Experimental results

La0.5Sr0.5FeO3 (oxygen-deficient, activation energy of vacancy diffusion, for O) by measurement -> vacancy migration energy 110 kJ/mol
Cu2O (approximate migration enthalpy, for Cu) by measurement -> vacancy migration energy 90 kJ/mol